Values from experiment

Measurements on Ti50Cu25Ni22Sn3 (amorphous) yield a Young's modulus of 98 GPa.
By experiment, one obtains for ZnS a Young's modulus of 77 GPa.
Measurements on CdSnAs2 yield a Young's modulus of 75 GPa.
By experiment, one obtains for Y1.82Th0.09O2.91 (ceramic, single-phase Y2O3 + 9 mol% ThO2, under 1% porosity, 1360 K) a Young's modulus of 151.1 GPa.
By experiment, one obtains for SiO2 (amorphous, fused silica, fibre or wire, tensile) a Young's modulus of 68.9 GPa.
Measurements on Cd yield a Young's modulus of 64 GPa.
By experiment, one obtains for Si3N4 (whisker, tensile modulus) a Young's modulus of 380 GPa.
By experiment, one obtains for ZrC (cubic) a Young's modulus of 410 GPa.
By experiment, one obtains for Ca0.75Fe4Sb12 (Im-3, polycrystal, skutterudite, 99% dense, 298 K) a Young's modulus of 121 GPa.
Measurements on SiO2 (quartz, along c) yield a Young's modulus of 97 GPa.
By experiment, one obtains for C (film, diamond, CVD polycrystalline film) a Young's modulus of 1050 GPa.
By experiment, one obtains for Al2O3 (R-3c, corundum, c-axis orientation 60°, along 60° to c) a Young's modulus of 345 GPa.
By experiment, one obtains for Be (bulk) a Young's modulus of 300 GPa.
Measurements on W (approximate value, 298 K) yield a Young's modulus of 390 GPa.
By experiment, one obtains for Mo (bcc, 1273 K) a Young's modulus of 268.7 GPa.
By experiment, one obtains for ZrSiO4 (zircon, 1423 K) a Young's modulus of 98.1 GPa.